Values from experiment

When FeTiO3 (at 470 nm, ilmenite, natural mineral, along c) is measured, the reflectance is 17.3 %.
Researchers measured Pb9As4S15 (at 625 nm, gratonite, mean over grains, unpolarised, in air) and found that its reflectance is 36 %.